Laboratory data

ZnSnAs2 (chalcopyrite, elastic) by measurement -> Debye temperature 270 K
Ca3Co4O9 by measurement -> Debye temperature 660 K
Sn (tetragonal) by measurement -> Debye temperature 200 K
ZnTe (F-43m, zinc blende, diffraction, 298 K) by measurement -> Debye temperature 185 K